Reported measurements

## MgAlBO4 (at 589 nm, sinhalite)
Measured results
birefringence: 0.039

## SiO2 (at 589 nm, tridymite)
Measured results
birefringence: 0.004

## TiO2 (P42/mnm, at 589 nm, rutile, synthetic crystal)
Measured results
birefringence: 0.29

## SiO2 (quartz, citrine and smoky quartz)
Measured results
birefringence: 0.009

## KAl3Si3O10(OH)2 (at 589 nm, muscovite, maximum birefringence)
Measured results
birefringence: 0.038

## HoFeO3 (Pnma, at 633 nm, orthorhombic perovskite)
Measured results
birefringence: 0.042

## Be3Al2Si6O18 (P6/mcc, beryl, emerald variety, natural gem)
Measured results
birefringence: 0.006

## CdGeAs2 (at 10600 nm)
Measured results
birefringence: 0.086